The bandgap of CuNbO3 (monoclinic) is around 2.0 eV. E_g(ZnTa2O6) = 4.36 eV.